Reported measurements

composition	size of the valence band offset (measured) [eV]
InAs (Si overlayer on f substrate, with Si, Si's edge is higher)	0.15
GaAs (with AlAs)	0.45
InAs (with GaSb, GaSb's edge is higher)	0.51
Ge (film, (-1-1-1) face, Ge on GaAs (-1-1-1)As (1x1), 13 A Ge, with GaAs, Ge's edge is higher)	0.66
Si (hole barrier from Si valence band into thermal oxide valence band, with SiO2, Si's edge is higher)	4.7
GaN (film, GaN grown on InN, strained overlayer, with InN, InN's edge is higher)	0.59
InN (approximately corrected for piezoelectric fields; core-level strain shift neglected, large lattice mismatch, with AlN)	1.75
(Al0.2Ga0.8)2O3 (β, ALD Al2O3, type I, with Al2O3, (Al0.2Ga0.8)2O3's edge is higher)	0.23
Ga0.5In0.5P (with GaAs, GaAs's edge is higher)	0.3
GeO2 (with Ge, Ge's edge is higher)	3.8
Ge ((110) face, Ge grown on GaAs, with GaAs, Ge's edge is higher)	0.56
ZrO2 (with Si, Si's edge is higher)	3.1
InN (with AlN, along [0001])	1.71
GaSb (F-43m, zincblende, with InAs, GaSb's edge is higher)	0.53
GaSb (with InAs)	0.51
GaAs (strained, lattice-mismatched interface, with InAs, InAs's edge is higher)	0.17